Researchers measured Ni3Pt (fcc, atomically disordered) and found that its magnetic order is ferromagnetic.
Researchers measured NdFe3(BO3)4 and found that its magnetic order is antiferromagnetic.
When La(Fe0.86Si0.14)13 is measured, the magnetic order is ferromagnetic.
When SmFeO3 (orthorhombic, canted) is measured, the magnetic order is antiferromagnetic.
When Na2RuO3 is measured, the magnetic order is antiferromagnetic.
Researchers measured Fe2Ge and found that its magnetic order is ferromagnetic.
Researchers measured Pr0.64Ca0.36MnO3 (Pnma, zero field, charge-ordered state) and found that its magnetic order is antiferromagnetic.
Researchers measured MnO (fcc ordering of the second kind) and found that its magnetic order is antiferromagnetic.
Researchers measured Ca2RuO4 (layered perovskite) and found that its magnetic order is antiferromagnetic.
When GdNi2 (Fd-3m, MgCu2 type) is measured, the magnetic order is ferromagnetic.
Researchers measured CrN (distorted cubic) and found that its magnetic order is antiferromagnetic.
Researchers measured Fe2O3 (γ (maghemite, defect spinel)) and found that its magnetic order is ferrimagnetic.